Reported measurements

compound, source, resistivity [μΩ cm]
Cu0.854Zn0.146 (formula converted from nominal weight percent), measured, 4.7